Measured properties

When SiO2 (quartz, thickness mode, X-cut plate, along a) is measured, the longitudinal speed of sound is 5.72 km/s.
Researchers measured KC24 (stage 2, along c, 298 K) and found that its longitudinal speed of sound is 4.36 km/s.
Researchers measured Na2CoGeO4 (along c) and found that its longitudinal speed of sound is 5.43 km/s.
When GaAs (cubic) is measured, the longitudinal speed of sound is 5.2 km/s.
When Al2SiO5 (sillimanite, Voigt average from single-crystal constants) is measured, the longitudinal speed of sound is 9.652 km/s.
When NaI (along [100], 293 K) is measured, the longitudinal speed of sound is 2.83 km/s.
When NaNO3 (298 K) is measured, the longitudinal speed of sound is 5.31 km/s.
Researchers measured LiNbO3 (trigonal, Hill average of single-crystal constants, adiabatic, 298 K) and found that its longitudinal speed of sound is 6.672 km/s.
Researchers measured B4C (ceramic, hot pressed, 97% purity, 99% dense, average of seven samples) and found that its longitudinal speed of sound is 13.89 km/s.
Researchers measured Fe (polycrystal, Armco iron, commercial purity) and found that its longitudinal speed of sound is 6 km/s.
Researchers measured Be and found that its longitudinal speed of sound is 12.719 km/s.
Researchers measured W and found that its longitudinal speed of sound is 5.15 km/s.
When Mg1.86Fe0.14SiO4 (olivine, along [100]) is measured, the longitudinal speed of sound is 9.887 km/s.
When MgO (polycrystal, polycrystalline aggregate average) is measured, the longitudinal speed of sound is 9.96 km/s.
Researchers measured Au (isotropic solid, 293 K) and found that its longitudinal speed of sound is 3.24 km/s.
When LiIO3 (hexagonal, along c, 293 K) is measured, the longitudinal speed of sound is 4.3 km/s.
Researchers measured MgAl2O4 (Fd-3m, spinel, Hill average from single-crystal elastic constants, 298 K) and found that its longitudinal speed of sound is 9.714 km/s.
When Al (along [110], 298 K) is measured, the longitudinal speed of sound is 6.47 km/s.
Researchers measured CaGeO3 (garnet) and found that its longitudinal speed of sound is 6.97 km/s.
Researchers measured NaCl (along [111]) and found that its longitudinal speed of sound is 4.37 km/s.
When TlGaSe2 (along c, 293 K) is measured, the longitudinal speed of sound is 2.67 km/s.
Researchers measured Al2O3 (isotropic average from single-crystal moduli, 1800 K) and found that its longitudinal speed of sound is 10.12 km/s.
When UO2 (298 K) is measured, the longitudinal speed of sound is 5.44 km/s.
Researchers measured Er0.8Pr0.2Ba2Cu3O6.9 (ceramic, 123, corrected for porosity, 10 MHz, 80 K) and found that its longitudinal speed of sound is 4.66 km/s.
When ZnS is measured, the longitudinal speed of sound is 5.51 km/s.
When CsBr (Pm-3m, CsCl type, Hill average of single-crystal constants, 298 K) is measured, the longitudinal speed of sound is 2.478 km/s.
Researchers measured NH4H2PO4 (tetragonal, along [100], 293 K) and found that its longitudinal speed of sound is 6.15 km/s.
Researchers measured SrTiO3 (perovskite, isotropic aggregate) and found that its longitudinal speed of sound is 8.03 km/s.
When AlN is measured, the longitudinal speed of sound is 10.4 km/s.
When GaAs (293 K) is measured, the longitudinal speed of sound is 5.2 km/s.
Researchers measured LiIO3 (hexagonal, class 6, along [100]) and found that its longitudinal speed of sound is 4.3 km/s.
When (ZrO2)0.835(Y2O3)0.165 (Fm-3m, fluorite, Hill average from single-crystal constants, 298 K) is measured, the longitudinal speed of sound is 7.379 km/s.